Laboratory data

- Cr (at 500 nm, 298 K): reflectance (measured) 70 %